Values from experiment

According to lab measurements, ZrB2 (298 K) has a density of 6.17 g/cm³. In the laboratory, Hg(NO3)2 (298 K) shows a density of 4.3 g/cm³. According to lab measurements, Al2O3 (R-3c, corundum structure) has a density of 3.92 g/cm³. According to lab measurements, Ca2Cu2Si3O10(H2O)2 (P21/m, kinoite, measured specific gravity) has a density of 3.16 g/cm³. In the laboratory, Ag0.93Cu1.07S (form I (cubic), 469 K) shows a density of 6.283 g/cm³. According to lab measurements, Al (fcc, commercial-purity aluminium (1xxx series)) has a density of 2.69 g/cm³. In the laboratory, LaF3 (hexagonal, 298 K) shows a density of 5.9 g/cm³. In the laboratory, Na0.5Nd0.5TiO3 (perovskite, theoretical (X-ray) density) shows a density of 5.28 g/cm³. According to lab measurements, NiSb (hexagonal, 298 K) has a density of 8.74 g/cm³. According to lab measurements, MgO (Fm-3m, periclase, X-ray density from cell volume) has a density of 3.585 g/cm³. According to lab measurements, Cu9Fe9S16 (P-42m, mooihoekite) has a density of 4.37 g/cm³. In the laboratory, Rh2O3 (R-3c, I, corundum, 298 K) shows a density of 8.02 g/cm³. According to lab measurements, P (red (violet)) has a density of 2.34 g/cm³. According to lab measurements, Ni (Fm-3m, ccp, 293 K) has a density of 8.908 g/cm³. According to lab measurements, Os (293 K) has a density of 22.45 g/cm³. In the laboratory, BaMn9O16(OH)4 (psilomelane, natural mineral, specific gravity) shows a density of 4.71 g/cm³. According to lab measurements, Ti3O5 (C2/m, high-temperature monoclinic (anosovite-like), X-ray density, metastable at room temperature, 298 K) has a density of 4.11 g/cm³. According to lab measurements, AuAgTe4 (sylvanite) has a density of 8 g/cm³. In the laboratory, CuAlSnS4 (α, cubic) shows a density of 4.171 g/cm³. According to lab measurements, S (oblique (monoclinic)) has a density of 1.96 g/cm³. According to lab measurements, ZrO2 (P42/nmc, tetragonal) has a density of 6.0939 g/cm³. According to lab measurements, Na3Li2AlSi2O8 (Cmce, powder, orthorhombic) has a density of 2.666 g/cm³. In the laboratory, Cd3Pb3TeP2O14 (polycrystal, trigonal) shows a density of 6.578 g/cm³. According to lab measurements, GaBr3 (Pbca) has a density of 3.74 g/cm³. In the laboratory, FeAl2O4 (Fd-3m, hercynite, 298 K) shows a density of 4.258 g/cm³. According to lab measurements, CuSiO2(OH)2 (dioptase, printed as specific gravity) has a density of 3.32 g/cm³. In the laboratory, Al6Si2O13 (mullite, theoretical (X-ray) density) shows a density of 3.2 g/cm³. In the laboratory, BaF2 (frankdicksonite) shows a density of 4.89 g/cm³. In the laboratory, ZrSiO4 (zircon, specific gravity, non-metamict) shows a density of 4.7 g/cm³. According to lab measurements, Cd2Re2O7 (Fd-3m, pyrochlore) has a density of 8.82 g/cm³. According to lab measurements, FeP4 (P21/c, monoclinic) has a density of 4.133 g/cm³. In the laboratory, Na0.81K0.19CN (orientationally disordered crystal) shows a density of 1.64 g/cm³.